Task: give the experimental result for PbI2 (P-3m1, CdI2 type).
Answer: melting point 400 °C

Task: give the experimental result for LiI (rock-salt).
Answer: melting point 469 °C

Task: give the experimental result for N2H6Cl2 (solid).
Answer: melting point 198 °C

Q: What melting point has been measured for Pt0.747Ir0.253 (solidus)?
A: 1840 °C.

Q: What melting point has been measured for Zn(NO3)2(H2O)2 (congruent, salt hydrate)?
A: 55 °C.

Task: give the experimental result for RbCl.
Answer: melting point 730 °C

Task: give the experimental result for Ba3Al2O6 (melts with decomposition).
Answer: melting point 1750 °C

Q: What melting point has been measured for NaNO3 (soda nitre)?
A: 308 °C.

Task: give the experimental result for Bi12SiO20 (I23, cubic).
Answer: melting point 900 °C

Task: give the experimental result for Tc (hcp).
Answer: melting point 2170 °C

Task: give the experimental result for CaCl2(H2O)6 (trigonal).
Answer: melting point 30 °C

Q: What melting point has been measured for Cs3CdCl5 (congruent)?
A: 456 °C.

Task: give the experimental result for Ba5Zn6F22 (incongruent).
Answer: melting point 775 °C

Task: give the experimental result for Mn3B4 (orthorhombic).
Answer: melting point 1750 °C

Q: What melting point has been measured for Sm (γ)?
A: 1070 °C.

Q: What melting point has been measured for CdSb?
A: 455 °C.

Q: What melting point has been measured for CoBr2 (hexagonal)?
A: 678 °C.

Task: give the experimental result for Sm2O3 (cubic).
Answer: melting point 2270 °C

Q: What melting point has been measured for AgAuTe4 (sylvanite, incongruent)?
A: 354 °C.

Task: give the experimental result for XeF5AsF6.
Answer: melting point 130 °C

Q: What melting point has been measured for Y2O3 (bcc)?
A: 2440 °C.

Q: What melting point has been measured for Mg2V6O17?
A: 640 °C.

Q: What melting point has been measured for YCrO3 (perovskite, congruent)?
A: 2290 °C.

Q: What melting point has been measured for CoCl2?
A: 730 °C.